[measured] Hf (97.0 wt% Hf, 2.8 wt% Zr): Young's modulus = 141 GPa
[measured] Ir (polycrystal, 298 K): Young's modulus = 527.89 GPa
[measured] Si3N4 (ceramic, hot-pressed with MgO additive, 0.4% porosity, static modulus, 298 K): Young's modulus = 315 GPa
[measured] Fe0.83Ga0.17 (along [111]): Young's modulus = 315 GPa
[measured] LaPO4 (P21/c, monazite): Young's modulus = 133 GPa
[measured] Zr0.85Y0.15O1.925 (Fm-3m, polycrystal, fluorite, 298 K): Young's modulus = 233 GPa
[measured] Pb: Young's modulus = 15.1 GPa
[measured] TiB2 (hexagonal): Young's modulus = 537 GPa
[measured] Lu3Al5O12 (ceramic): Young's modulus = 300 GPa
[measured] Al (Fm-3m, fcc, along [110]): Young's modulus = 72.6 GPa
[measured] B2O3 (amorphous, glass): Young's modulus = 17.4 GPa
[measured] Si (approximate value for cantilever material): Young's modulus = 170 GPa
[measured] W (bcc, along [100], 298 K): Young's modulus = 384.73 GPa
[measured] Mg (representative value): Young's modulus = 42.1 GPa
[measured] Pt (commercially pure, annealed): Young's modulus = 171 GPa
[measured] SiC (whiskers, typical manufacturer value): Young's modulus = 600 GPa